| composition | activation energy of ionic conduction [eV], measured |
|---|---|
| KBr (high-temperature range, from ln(sigma) vs 1/T, 773 to 998 K) | 2 |
| AgCl (near melting point, for Ag) | 0.9 |
| Na3Zr2Si2PO12 (C2/c, ceramic, monoclinic NASICON, total conductivity, sintered at 1250 °C, for Na) | 0.36 |
| NaCl (intrinsic, high-temperature range, 833 to 1073 K) | 1.8 |
| Pb0.89Y0.11SnF4.11 (polycrystal, above the inflection at 435-475 K, from σT Arrhenius plot, for F) | 0.54 |
| NaN3 (along c, 543 to 603 K) | 1.8 |
| Th0.95Ca0.05O1.95 (fluorite, 5 mol% CaO in ThO2, for O) | 1.1 |
| AgI (Im-3m, α, for Ag) | 0.1 |
| Li3N (for Li) | 0.3 |
| Ba2In2O5 (brownmillerite, for O) | 0.65 |
| LiNaSO4 (P31c, powder, β, dc conductivity, Li and Na cations, pressed powder) | 1.3 |
| Bi2Cu0.1V0.9O5.35 (from Arrhenius fit of sigma T, rapidly cooled from 770 K, for O, in the basal plane) | 0.72 |
| (ZrO2)0.9(Y2O3)0.1 (for O, 673 to 773 K) | 1.1 |
| PbF2 (Fm-3m, fluorite, intrinsic, for F, 403 to 503 K) | 0.78 |
| SrBi2Ta2O9 (ceramic, intrinsic region, for O, 573 to 973 K) | 0.69 |
| Ce0.8Sm0.16Sr0.04O1.88 (ceramic, total conductivity in air, oxygen content nominal, for O, 873 to 1173 K) | 0.79 |